Experimental results

Q: What isomer shift has been measured for AgFe2S3 (argentopyrite, six-peak spectrum 2, relative to metallic iron, for Fe, 300 K)?
A: 0.35 mm/s.

Q: What isomer shift has been measured for Fe2TiO5 (powder, monoclinic, against iron metal, prepared at 750 °C for 120 h in chlorine, for Fe, 298 K)?
A: 0.36 mm/s.

Q: What isomer shift has been measured for K2RuCl5(H2O) (relative to Ru metal, for Ru, 4.2 K)?
A: -0.71 mm/s.

Q: What isomer shift has been measured for Fe2F5(H2O)7 (Fe2+ in Fe(OH2)6 octahedra, relative to metallic iron at RT, for Fe, 298 K)?
A: 1.228 mm/s.

Q: What isomer shift has been measured for Eu0.4Gd0.6FeO3 (against alpha-Fe, for Fe, 298 K)?
A: 0.35 mm/s.

Q: What isomer shift has been measured for Rb2FeF5 (powder, relative to iron metal at room temperature, for Fe, 150 K)?
A: 0.5 mm/s.

Task: give the experimental result for SrFe12O19 (powder, M-type hexagonal ferrite, 4f2 site, relative to 57Fe in Rh, for Fe, 298 K).
Answer: isomer shift 0.235 mm/s

Task: give the experimental result for EuAl4 (153Eu 103-keV transition, relative to Eu2O3, for Eu, 4.2 K).
Answer: isomer shift 13.3 mm/s

Q: What isomer shift has been measured for YbSO4 (170Yb, against YbAl2, for Yb)?
A: -0.34 mm/s.

Task: give the experimental result for KRuO4 (relative to Ru metal, for Ru, 4.2 K).
Answer: isomer shift 0.82 mm/s

Q: What isomer shift has been measured for CaLaBaCu2.91Fe0.09O7 (P4/mmm, relative to metallic Fe at RT; doublet B, Fe at Cu(1) site, fivefold pyramidal oxygen coordination, for Fe, 298 K)?
A: 0.068 mm/s.

Task: give the experimental result for Eu2O3 (153Eu 103 keV line, absorber relative to source of Eu in Gd metal, for Eu).
Answer: isomer shift -9.2 mm/s

Q: What isomer shift has been measured for Sn2Fe(CN)6 (relative to Na2[Fe(CN)5NO]·2H2O, for Fe, 120 K)?
A: 0.164 mm/s.

Q: What isomer shift has been measured for EuPd2Si2 (relative to EuF3; annealed crystalline sample, for Eu, 295 K)?
A: -7.4 mm/s.

Q: What isomer shift has been measured for NpAl2 (relative to NpO2, for Np, 4.2 K)?
A: 6.3 mm/s.

Task: give the experimental result for CuI (129I, relative to ZnTe, for I).
Answer: isomer shift -0.41 mm/s